composition, source, work function [eV]
PrB6 (approximate), experimental, 3.12
Zr, experimental, 4.2
Mo ((100) face), experimental, 4.4
Fe (average over several experimental determinations), experimental, 4.31
Ni, experimental, 4.67
"Si ((111) face, 7x7 reconstructed clean surface)", experimental, 4.6
Cr, experimental, 4.35
Bi, experimental, 4.14
"Li (Im-3m, film, (100) face, bcc, deposited on W(100), face not verified)", experimental, 3.06
Sb ((111) face), experimental, 4.56
"Pt (Fm-3m, (110) face, fcc)", experimental, 5.35
"Sn (γ, hexagonal, above about 200 C transition)", experimental, 4.28